As measured, BeCl2(NH3)6 (298.15 K) is found to have a formation enthalpy of -1247.7 kJ/mol.
As measured, GaI3NH3 (298 K) is found to have a formation enthalpy of -379 kJ/mol.
Cr2Se3 (γ, from Gibbs energy at 453 K and calorimetric entropies, 298.15 K) was studied experimentally, and its formation enthalpy equals -246.7 kJ/mol.
As measured, Mn2Hg5 is found to have a formation enthalpy of -32.2 kJ/mol.
AlP (cubic, 298 K) was studied experimentally, and its formation enthalpy equals -164.4 kJ/mol.
MgCO3 (R-3c, magnesite, assessed for consistency with phase equilibria, 298 K) was studied experimentally, and its formation enthalpy equals -1113.6 kJ/mol.
Co(NO3)2(H2O)6 (298.15 K) was studied experimentally, and its formation enthalpy equals -2211.2 kJ/mol.
As measured, MnF2 (298 K) is found to have a formation enthalpy of -803 kJ/mol.
As measured, CdS (greenockite, 298 K) is found to have a formation enthalpy of -161.9 kJ/mol.
As measured, NaCl (Fm-3m, NaCl type, 298 K) is found to have a formation enthalpy of -413 kJ/mol.
Li2SO4 (298 K) was studied experimentally, and its formation enthalpy equals -1434.4 kJ/mol.
As measured, FeCl2 (298 K) is found to have a formation enthalpy of -342.25 kJ/mol.
As measured, ThSiO4 (I41/amd, thorite, 298.15 K) is found to have a formation enthalpy of -2117.5 kJ/mol.
As measured, TiN (Fm-3m, osbornite, 298 K) is found to have a formation enthalpy of -337.6 kJ/mol.
As measured, Mg7Si8O22(OH)2 (anthophyllite, 298.15 K) is found to have a formation enthalpy of -12069 kJ/mol.
As measured, GeO2 (hexagonal, 298 K) is found to have a formation enthalpy of -557.82 kJ/mol.